Measured properties

## Mn0.08Ga0.92As (F-43m, zinc blende)
Measured results
magnetic order: ferromagnetic

## GdBa2Cu3O7 (oxygen content 7-delta)
Measured results
magnetic order: antiferromagnetic

## Dy4Sb3 (I-43d, anti-Th3P4 type, below 21 K; antiferromagnetic from 21 to 67 K)
Measured results
magnetic order: ferromagnetic

## NaGdMnWO6 (P21)
Measured results
magnetic order: antiferromagnetic